Experimental results

By experiment, one obtains for Fe (at 15000 nm) a reflectance of 97 %.

Measurements on Cu3(VO4)2 (P-1, at 650 nm, mcbirneyite) yield a reflectance of 20.6 %.